Experimental results

| compound | electron mobility [cm²/(V s)], lab-measured |
|---|---|
| Fe3O4 (film, 5.2e+21 carriers per cm³, effective, 16 nm epitaxial film, slope at 30 T, Hall, 295 K) | 0.074 |
| CdSnAs2 (I-42d, 1e+17 carriers per cm³, chalcopyrite) | 22000 |